Experimental results

SiC (ceramic, extrapolated to zero porosity, 298 K) by measurement -> Young's modulus 445 GPa
ZnS (polycrystal, chemical vapor deposited, standard grade, 293 K) by measurement -> Young's modulus 74 GPa
(La0.25Ce0.5Pr0.05Nd0.15Fe0.03)0.9Fe3.1Co0.9Sb12 (polycrystal, skutterudite, p-type, nanograined bulk, mischmetal filled) by measurement -> Young's modulus 116 GPa
In (tetragonal) by measurement -> Young's modulus 10.8 GPa
MgAl2O4 (Fd-3m, ceramic, spinel, sintered at 1500 C, about 94% dense, 298 K) by measurement -> Young's modulus 224 GPa
NaCl (Fm-3m, rock salt, along [110]) by measurement -> Young's modulus 33.2 GPa
BaTiO3 (ceramic, poled ceramic, 298 K) by measurement -> Young's modulus 110 GPa
PbZr0.52Ti0.48O3 (film, (001) textured, about 700 nm film on Pt/Ti/SiO2/Si, along [001]) by measurement -> Young's modulus 151.5 GPa
MoB2 by measurement -> Young's modulus 569 GPa
Cu (polycrystal, fcc, 99+% Cu, annealed or cold-rolled) by measurement -> Young's modulus 117 GPa
Si3N4 (bearing ball, supplied value) by measurement -> Young's modulus 310 GPa
C60 (3D-polymerized fullerite, ultrahard, quenched after synthesis at 13 GPa and 1770 K) by measurement -> Young's modulus 680 GPa
Mg (hexagonal, 293 K) by measurement -> Young's modulus 45.5 GPa
MgAl2O4 (ceramic, spinel, nanocrystalline, grain size about 40 nm) by measurement -> Young's modulus 314 GPa
WC (293 K) by measurement -> Young's modulus 696.27 GPa
Tb (P63/mmc, hcp) by measurement -> Young's modulus 57.5 GPa